Reported measurements

[measured] Ag0.98Cd0.02: elastic constant C12 = 91.3 GPa
[measured] Fe (α (ferrite)): elastic constant C12 = 141 GPa
[measured] BaSO4 (barite, 298 K): elastic constant C12 = 46.14 GPa
[measured] NaCl (Fm-3m, halite, 298 K): elastic constant C12 = 12.25 GPa
[measured] CaF2 (cubic, 298 K): elastic constant C12 = 45 GPa
[measured] InSe: elastic constant C12 = 27 GPa
[measured] Ta (298 K): elastic constant C12 = 157.4 GPa
[measured] SiC (F-43m, 3C): elastic constant C12 = 136 GPa
[measured] Cu0.9231Si0.0769: elastic constant C12 = 126 GPa
[measured] Ne (Fm-3m, fcc, 10 K): elastic constant C12 = 0.903 GPa
[measured] (Mg0.85Fe0.11)2SiH0.16O4 (Fd-3m, hydrous ringwoodite (γ), hydrous, 1.0 wt% H2O, fit extrapolated to zero pressure, 298 K): elastic constant C12 = 116.2 GPa
[measured] RbH2AsO4 (tetragonal): elastic constant C12 = -18.9 GPa
[measured] KH2AsO4: elastic constant C12 = 0.77 GPa
[measured] InSb (F-43m, zincblende, adiabatic, 298 K): elastic constant C12 = 36.49 GPa
[measured] Cu0.96Zn0.04 (α): elastic constant C12 = 117.7 GPa
[measured] Na0.47Ca0.53Al1.53Si2.47O8 (plagioclase, natural An53, finely twinned, treated as monoclinic, X=a Y=b Z=c*): elastic constant C12 = 50.7 GPa